When Bi2Sr2CaCu2O8 (approximate centre of broad valence-electron plasmon, q = 0.1 1/A, in the basal plane) is measured, the bulk plasmon energy is 25 eV.
Researchers measured SiC (α) and found that its bulk plasmon energy is 21.5 eV.
When CdTe (film) is measured, the bulk plasmon energy is 16.9 eV.
Researchers measured KBr (film, from p-polarized light transmission minimum, not energy loss) and found that its bulk plasmon energy is 13.1 eV.
Researchers measured Si (peak of -Im(1/eps) from optical measurements) and found that its bulk plasmon energy is 16.9 eV.
Researchers measured C (amorphous, film, evaporated amorphous carbon) and found that its bulk plasmon energy is 23.6 eV.
When BN (hexagonal, higher-energy of two plasmon peaks) is measured, the bulk plasmon energy is 26 eV.
When W (highest of three volume plasmons) is measured, the bulk plasmon energy is 25.3 eV.
When Ge is measured, the bulk plasmon energy is 17 eV.
Researchers measured Al (averaged over plasmon momenta, slightly above long-wavelength limit) and found that its bulk plasmon energy is 15 eV.
When Te is measured, the bulk plasmon energy is 17 eV.
When C (P63/mmc, lonsdaleite, shock-synthesized, possibly defective) is measured, the bulk plasmon energy is 32.4 eV.
When As (crystalline) is measured, the bulk plasmon energy is 18.66 eV.
When Ti is measured, the bulk plasmon energy is 17.9 eV.
When V2GeC is measured, the bulk plasmon energy is 23 eV.
When Al (maximum of optically derived energy-loss function) is measured, the bulk plasmon energy is 15.2 eV.
When Be (film, from light emission of electron-bombarded thin film, not energy loss) is measured, the bulk plasmon energy is 18.1 eV.
Researchers measured NbSe2 (all 17 valence electrons, q perpendicular to c, in the basal plane) and found that its bulk plasmon energy is 21 eV.
When Cd is measured, the bulk plasmon energy is 9.4 eV.
Researchers measured MoO3 and found that its bulk plasmon energy is 25 eV.
When SN (polymeric (SN)x, low-energy plasmon, broad peak, along perpendicular to b) is measured, the bulk plasmon energy is 1.5 eV.
Researchers measured Al and found that its bulk plasmon energy is 14.95 eV.
When KCl is measured, the bulk plasmon energy is 13 eV.
Researchers measured C (graphite, pi plasmon peak, approximate) and found that its bulk plasmon energy is 7 eV.